Measured properties

Cr3C2 | experimental | Vickers hardness 2160 kgf/mm²
TiC (50 kgf load) | experimental | Vickers hardness 3000 kgf/mm²
Si3N4 (ceramic, 4 mm ball) | experimental | Vickers hardness 1270 kgf/mm²
FeZn7 (δ1, HV0.05, bottom of δ1 layer in hot-dip galvanized coating) | experimental | Vickers hardness 326 kgf/mm²
Ni (film, electrodeposited from chloride-acetate bath) | experimental | Vickers hardness 350 kgf/mm²
Zr (polycrystal, electric-arc melted, 735 ppm O, 71 ppm N) | experimental | Vickers hardness 180 kgf/mm²
Pt0.978Ta0.022 (2 wt% solute, solution-treated and water-quenched) | experimental | Vickers hardness 125 kgf/mm²
Au (298 K) | experimental | Vickers hardness 25 kgf/mm²
W (polycrystal, high purity) | experimental | Vickers hardness 300 kgf/mm²
Au (99.99% purity, 973 K) | experimental | Vickers hardness 5 kgf/mm²
Ba8Pt3.3Ge41.6 (Pm-3n, clathrate-I) | experimental | Vickers hardness 483 kgf/mm²
Cr2O3 (eskolaite) | experimental | Vickers hardness 1500 kgf/mm²